composition, source, linear thermal expansion coefficient [10⁻⁶/K]
ZnSe (243 to 343 K), experimental, 7.1
"Pd (linear term at 0 C of quadratic fit to measured length, 273 K)", experimental, 11.67
BeF2 (amorphous), experimental, 6.8
"CdS (P63mc, wurtzite, along a, 300 K)", experimental, 5
"SiC (ceramic, hexagonal, wurtzite type)", experimental, 4.3
"LiH (polycrystal, mean, pressed rods, 300 to 644 K)", experimental, 47.5
"Rh (fcc, 293 to 373 K)", experimental, 8.5
"Cr2O3 (R-3c, corundum, along c, 1343 to 1743 K)", experimental, 9.3
"Si3N4 (ceramic, phenacite type)", experimental, 3.3
"Al6Si2O13 (ceramic, mullite, melt-solidified, 17-18% porosity, 293 to 1123 K)", experimental, 4.4
TiO2 (rutile), experimental, 9
"Pb (mean over range, 253 to 373 K)", experimental, 29.2
SrLaGaO4, experimental, 10
"Mo (Im-3m, bcc, 298 to 1773 K)", experimental, 6.51
"Cu (polycrystal, mean coefficient)", experimental, 17.1
"Se (along c, 400 K)", experimental, -19.7
"AlN (P63mc, ceramic, wurtzite, 298 to 873 K)", experimental, 4.8
Ge (diamond), experimental, 5.9
Te (mean up to 100 C), experimental, 16.75
Mg (773 K), experimental, 35
Bi (150 K), experimental, 12.5
"Zn (polycrystal, commercial, 0.08% Pb, hot-rolled, transverse, along transverse to rolling, 273 to 373 K)", experimental, 23
"U (Im-3m, γ, above 775 C)", experimental, 21.6
Pb (273 K), experimental, 28.29
"InP (F-43m, zincblende, 300 K)", experimental, 4.75
"Te (hexagonal, helical chains, along c, 295 K)", experimental, -2.9
Mo2C (approximate), experimental, 8.5
"Y3Al5O12 (garnet, Cr-doped laser crystal)", experimental, 6.7
"ZnS (hexagonal, in the basal plane)", experimental, 6.5
"HfW2O8 (Pa-3, β, 500 to 560 K)", experimental, -5.5
"SiC (polycrystal, α, 298 to 673 K)", experimental, 4
"SnO2 (P42/mnm, rutile, in the basal plane, 843 K)", experimental, 5.8